Experimental results

As measured, InSb (F-43m, zincblende, to body-centered tetragonal) is found to have a transition pressure of 23 kbar.